Experimental results

compound	size of the conduction band offset (measured) [eV]
SiC (4H, with HfO2, HfO2's edge is higher)	1.1
ZnTe (amorphous Ge on cleaved ZnTe, with Ge, ZnTe's edge is higher)	0.64